Measured properties

As measured, ZnS (cubic, optical width of forbidden band, luminescence spectroscopy and thermoluminescence, 10 K) is found to have a band gap of 3.84 eV. TiO2 (Pbca, brookite) was studied experimentally, and its band gap equals 3.13 eV. As measured, CdSb (orthorhombic) is found to have a band gap of 0.48 eV. ZnS (P63mc, wurtzite, thermal gap from conductivity at 200-500 C, dark conductivity vs temperature) was studied experimentally, and its band gap equals 3.75 eV.